Experiments find that MoS2 (multilayer flake transistor contacts, n-type, with Ti) has a Schottky barrier for electrons of 50 meV.